Laboratory data

Researchers measured Bi (293 K) and found that its density is 9802 kg/m³. Researchers measured ZnCO3 (293 K) and found that its density is 4398 kg/m³. When HgS (β, 298 K) is measured, the density is 7730 kg/m³. Researchers measured Pt0.0493Ir0.9507 (293 K) and found that its density is 22380 kg/m³.